compound & method & heat of adsorption [eV] \\
\hline
W (atomic binding energy, relative to free H atom, for H) & experiment & 3 \\
Au ((110) face, for CO) & experiment & 0.55 \\
Ag (van der Waals adsorption, reduced silver, for CO2, 195 to 273 K) & experiment & 0.22 \\
Si (approximate, chemisorbed oxygen, for O2) & experiment & 9.5 \\